PbF2 (cubic, migration enthalpy, for F, 300 K) by measurement -> vacancy migration energy 0.26 eV